Measured properties

- KF (298 K): formation enthalpy (experimental) -576.27 kJ/mol
- KClO3 (298.15 K): formation enthalpy (experimental) -389.11 kJ/mol
- AsS (β, 298.15 K): formation enthalpy (experimental) -31 kJ/mol
- Ca2FeAl2Si3O12(OH) (epidote, equilibrium octahedral order/disorder state, 298 K): formation enthalpy (experimental) -6462 kJ/mol
- CaSO4(H2O)0.5 (α, coarse crystals, 298 K): formation enthalpy (experimental) -1576.7 kJ/mol
- S (monoclinic, 298 K): formation enthalpy (experimental) 0.417 kJ/mol
- Gd2O3 (C2/m, B-type (monoclinic), 298.15 K): formation enthalpy (experimental) -1816 kJ/mol
- ZnI2 (CdI2 type): formation enthalpy (experimental) -208 kJ/mol